Reported measurements

| composition | melting point [°C], measured |
|---|---|
| Ni0.475Al0.525 (Pm-3m, B2) | 1620 |
| BaMoO4 | 1450 |
| SrB6O10 (incongruent) | 920 |
| LiFe(WO4)2 (C2/c, wolframite-related monoclinic) | 1035 |